Reported measurements

Experiments find that Ca (500 K) has a linear thermal expansion coefficient of 25.8 10⁻⁶/K.
Experiment gives Mn3Zn0.5Sn0.5N (ceramic, cubic antiperovskite, within 60 K wide negative-expansion range) a linear thermal expansion coefficient of -19.05 10⁻⁶/K.
Experiments find that SiO2 (quartz, mean coefficient) has a linear thermal expansion coefficient of 12 10⁻⁶/K.
Experiments find that HfW2O8 (ceramic, α) has a linear thermal expansion coefficient of -12.9 10⁻⁶/K.
Experiments find that La0.6Sr0.4Co0.2Fe0.8O3 (ceramic, includes chemical expansion from oxygen loss, in air, between room temperature and 900 C, oxygen content nominal) has a linear thermal expansion coefficient of 19.9 10⁻⁶/K.
Experiment gives Y2W3O12 (along b, 473 to 1173 K) a linear thermal expansion coefficient of -3.42 10⁻⁶/K.
Experiment gives Y3Fe4Al1O12 (polycrystal, 298 K) a linear thermal expansion coefficient of 8.4 10⁻⁶/K.
Experiments find that Zr (1800 K) has a linear thermal expansion coefficient of 11.3 10⁻⁶/K.